Reported measurements

Q: What work function has been measured for W ((311) face)?
A: 4.53 eV.

Task: give the experimental result for W.
Answer: work function 4.62 eV

Q: What work function has been measured for Zn?
A: 4.29 eV.

Q: What work function has been measured for Al (polycrystal, fcc, mean of 3 measurements)?
A: 4.17 eV.

Q: What work function has been measured for YbB6 (Richardson work function)?
A: 3.13 eV.

Q: What work function has been measured for Pt (fcc)?
A: 5.23 eV.

Task: give the experimental result for Pd (Fm-3m, fcc).
Answer: work function 5.12 eV

Q: What work function has been measured for Zr0.8U0.2C (apparent (Richardson) work function, fused sample, above 1650 K)?
A: 2.53 eV.

Task: give the experimental result for LaB6 (film, Richardson plot value, cataphoretic coating on Re, 1473 to 1573 K).
Answer: work function 2.7 eV

Task: give the experimental result for W ((110) face).
Answer: work function 5.25 eV

Task: give the experimental result for VSi2 (approximate, 1600 K).
Answer: work function 3.2 eV

Q: What work function has been measured for NbSi2 (298 K)?
A: 4.19 eV.

Task: give the experimental result for Ba.
Answer: work function 2.28 eV

Task: give the experimental result for Pd.
Answer: work function 4.78 eV

Task: give the experimental result for Ta ((111) face).
Answer: work function 3.5 eV

Q: What work function has been measured for Pt?
A: 5.28 eV.